Measured properties

Ga0.926Ge0.074N0.966 (film, wurtzite, polycrystalline, sputtered at 200 C, EDS composition) by measurement -> unit cell a = 3.2 Å, c = 5.2 Å
CoAl3 (FeAl3 type, monoclinic) by measurement -> unit cell a = 15.183 Å, b = 8.122 Å, c = 12.34 Å
PrTl (Pm-3m, B2) by measurement -> unit cell a = 3.895 Å
BaCsP3O9(H2O)2 (293 K) by measurement -> unit cell a = 7.699 Å, b = 12.324 Å, c = 11.802 Å
HoMo2Al4 (I4/mmm, YbMo2Al4 type) by measurement -> unit cell a = 6.734 Å, c = 5.317 Å
Cu2Pb5(SO4)3(CO3)(OH)6 (caledonite) by measurement -> unit cell b = 7.143 Å
V (bcc, 298 K) by measurement -> unit cell a = 3.034 Å
LiFePO4 (olivine) by measurement -> unit cell b = 5.997 Å
Lu2O2Bi (I4/mmm, polycrystal, ThCr2Si2 type, oxygen-deficient, nominal Lu2O0.7Bi2.0) by measurement -> unit cell a = 3.806 Å, c = 13.023 Å
LuH3 (fcc, high-pressure phase, extrapolated to ambient pressure) by measurement -> unit cell a = 5.12 Å
Na4FeO4 (powder, triclinic) by measurement -> unit cell a = 8.48 Å, b = 5.76 Å, c = 6.56 Å
PH4Br (P4/nmm, powder, tetragonal) by measurement -> unit cell a = 6.042 Å, c = 4.378 Å
Ir0.35Os0.65 (hP2) by measurement -> unit cell a = 2.736 Å, c = 4.342 Å
Tb by measurement -> unit cell a = 3.599 Å, c = 5.696 Å
Al4Cr (P63/mmc, μ, hexagonal) by measurement -> unit cell a = 20.1 Å
Pb9Sb8S21 (semseyite, monoclinic) by measurement -> unit cell a = 13.627 Å